Laboratory data

composition, source, formation enthalpy [kcal/mol]
Fe3C (rhombic), measured, 5.4
"Ni2Si (orthorhombic, 298 K)", measured, -34
NaSe (298 K), measured, -46
Na2HPO4 (291 K), measured, -415
"YbTl3 (Pm-3m, AuCu3 type, 298 K)", measured, -26
LiI(H2O), measured, -141
"CoF3 (FeF3 type, 298 K)", measured, -194
"C (amorphous, highly dispersed, made from C2F3Cl3 + Na, 298 K)", measured, 4.3
"ZrSi2 (Cmcm, C49, 298 K)", measured, -36
"Gd2(SO4)3(H2O)8 (evaluated from older literature data, 298 K)", measured, -1510
MoBr4 (298 K), measured, -77
As2Se3 (298 K), measured, -24
"YBi (Fm-3m, NaCl type)", measured, -44
"LaPb3 (Pm-3m, AuCu3 type, 298 K)", measured, -49
LiCl(H2O)2 (298 K), measured, -242
EuS (298 K), measured, -107
"CaSO4 (Cmcm, anhydrite, 298 K)", measured, -342
As2O3 (arsenolite), measured, -158
"Co(OH)3 (precipitated, 298 K)", measured, -171
CoCl2 (298 K), measured, -77
BaCl2, measured, -204
UO3(H2O)2 (298 K), measured, -446
NiS2 (298 K), measured, -34
AuBr (298.15 K), measured, -3.3